{"formula": "Ge (approximate value, for Sb, 923 to 1173 K)", "source": "experimental", "activation energy of diffusion [eV]": 2.5}
{"formula": "Zr76Fe24 (amorphous, relaxed amorphous alloy, for Zr)", "source": "experimental", "activation energy of diffusion [eV]": 3.2}
{"formula": "Fe (Fm-3m, austenite, for C)", "source": "experimental", "activation energy of diffusion [eV]": 1.4324}
{"formula": "Ge (approximate, trap-assisted diffusion, for Co)", "source": "experimental", "activation energy of diffusion [eV]": 1}
{"formula": "Si (transient-enhanced diffusion after ion implantation, for P)", "source": "experimental", "activation energy of diffusion [eV]": 2.2}
{"formula": "Ca0.27Na0.73Al1.27Si2.73O8 (plagioclase, in air, for Sr)", "source": "experimental", "activation energy of diffusion [eV]": 2.7051}
{"formula": "Ge (Fd-3m, diamond cubic, self-diffusion, for Ge)", "source": "experimental", "activation energy of diffusion [eV]": 3.14}
{"formula": "Si (mean of several measurements, above about 800 C, for In)", "source": "experimental", "activation energy of diffusion [eV]": 3.77}
{"formula": "Si (amorphous, hydrogenated a-Si:H, dispersive trapping, approximate, for H)", "source": "experimental", "activation energy of diffusion [eV]": 1.4}
{"formula": "Fe (α, bcc, for C, 473 to 1073 K)", "source": "experimental", "activation energy of diffusion [eV]": 0.91499}
{"formula": "Cu (for Cd, 998 to 1223 K)", "source": "experimental", "activation energy of diffusion [eV]": 1.9817}
{"formula": "CsI (for Cs)", "source": "experimental", "activation energy of diffusion [eV]": 1.54}